Laboratory data

In the laboratory, Cr2O3 (film, at 193 nm) shows a refractive index of 1.6.

In the laboratory, S (at 589 nm, biaxial sulfur, least principal value) shows a refractive index of 1.9.

According to lab measurements, TiO2 (Pbca, at 671.6 nm, brookite, greatest principal value) has a refractive index of 2.7.

According to lab measurements, (CaO)4(Al2O3)(H2O)7 (at 589 nm, along c) has a refractive index of 1.5.